Measurements on BPS4 (orthorhombic) yield a unit cell of a = 5.6 Å, b = 5.25 Å, c = 9.04 Å.
Measurements on Ho2O2SO4 (powder, orthorhombic) yield a unit cell of a = 4.142 Å.
By experiment, one obtains for RhAl (Pm-3m, CsCl type) a unit cell of a = 2.986 Å.
By experiment, one obtains for Cu3Ge (hexagonal, phase stable 570-750 C) a unit cell of a = 4.17 Å, c = 4.92 Å.
Measurements on Ba2Co2Fe28O46 (X-type hexaferrite) yield a unit cell of a = 5.889 Å.
Measurements on KNiF3 (E2_1 (perovskite type)) yield a unit cell of a = 4.013 Å.
Measurements on EuGa2As2 (monoclinic, 100 K) yield a unit cell of a = 9.495 Å, b = 4.029 Å, c = 12.424 Å.
Measurements on Rh0.5Cr0.5 (P63/mmc, ε hcp, quenched from 900 °C) yield a unit cell of a = 2.665 Å, c = 4.27 Å.
Measurements on MnAlF5 (orthorhombic, 298 K) yield a unit cell of a = 9.54 Å, b = 9.85 Å, c = 3.58 Å.
Measurements on Al11Cr2 (η, monoclinic C2/c) yield a unit cell of a = 17.6 Å, b = 30.5 Å, c = 17.6 Å.
By experiment, one obtains for Ni5P4 (P63mc, Ni5P4 type) a unit cell of c = 11.019 Å.
By experiment, one obtains for SmH2 (Fm-3m, CaF2 type) a unit cell of a = 5.392 Å.
By experiment, one obtains for EuB6 a unit cell of a = 4.18 Å.
Measurements on Ba4Zn2Fe36O60 (U-type hexaferrite) yield a unit cell of a = 5.88 Å, c = 113.2 Å.
Measurements on VTiO3OH (tivanite) yield a unit cell of a = 7.494 Å, b = 4.552 Å, c = 10.005 Å.
Measurements on NaAlSi2O6(H2O) (I41/acd, analcime, tetragonal I41/acd) yield a unit cell of a = 13.72 Å, c = 13.69 Å.
By experiment, one obtains for SiC (β (fcc)) a unit cell of a = 4.359 Å.
Measurements on Li4FeSbO6 yield a unit cell of a = 5.171 Å, b = 8.938 Å, c = 5.163 Å.
Measurements on MnSiO3 (rhodonite) yield a unit cell of a = 7.66 Å, b = 12.27 Å, c = 6.68 Å.
By experiment, one obtains for Pr7O6(BO3)(PO4)2 (monoclinic) a unit cell of a = 6.894 Å.
Measurements on DyCl3(H2O)6 (298 K) yield a unit cell of a = 9.61 Å.
Measurements on (NH4)2CdNi(NO2)6 (J2_1 or related cubic structure) yield a unit cell of a = 10.43 Å.
Measurements on Pb10(PO4)6F2 (P63/m, apatite) yield a unit cell of c = 7.31 Å.
By experiment, one obtains for CuGa2 (tetragonal, 3-atom cell) a unit cell of a = 2.83 Å, c = 5.84 Å.